Values from experiment

CuFeGaO4 (slowly cooled) by measurement -> Curie temperature 409 K